Laboratory data

As measured, SmFeAsO0.85 (approximate value) is found to have a superconducting temperature of 55 K.

La1.85Sr0.15CuO4 (tetragonal) was studied experimentally, and its superconducting temperature equals 36 K.

EuBa2Cu4O8 (Cmmm, 124, maximum Tc) was studied experimentally, and its superconducting temperature equals 78 K.

Sr0.88Pr0.12CuO2 (P4/mmm, infinite layer, optimum doping) was studied experimentally, and its superconducting temperature equals 43 K.

NbC (Fm-3m, NaCl type) was studied experimentally, and its superconducting temperature equals 10.1 K.

As measured, LaBa2Cu3O6.6 (zero resistance) is found to have a superconducting temperature of 60 K.

As measured, Ta34Nb33Hf8Zr14Ti11 (bcc) is found to have a superconducting temperature of 7.3 K.

V0.76Si0.24 (Pm-3n, Cr3Si type, maximum within homogeneity range) was studied experimentally, and its superconducting temperature equals 17.2 K.